Measured properties

Experiment gives H2SeO4 a density of 3 g/cm³.
Experiment gives Fe2O3 (α, hematite) a density of 5.26 g/cm³.
Experiments find that KBr (473 K) has a density of 2.69 g/cm³.
Experiment gives TaC (Fm-3m, B1 (rock-salt), calculated from lattice constant) a density of 14.495 g/cm³.
Experiment gives H2O (ice I, hexagonal) a density of 0.93 g/cm³.
Experiment gives CuI (γ, cubic) a density of 5.67 g/cm³.
Experiments find that S (P212121, S18) has a density of 2.09 g/cm³.
Experiment gives H2O (P41212, ice IX, data reduced to 1 atm, 110 K) a density of 1.16 g/cm³.
Experiment gives TiO1.06 (cubic, macroscopic density, quenched from 1000 C, vacancy-containing, 298 K) a density of 4.908 g/cm³.
Experiment gives Au0.687Ag0.313 a density of 16.6 g/cm³.
Experiments find that FeO (Fm-3m, halite structure, calculated from X-ray cell) has a density of 5.97 g/cm³.
Experiments find that Si (film, polycrystalline CVD film, approximate) has a density of 2.3 g/cm³.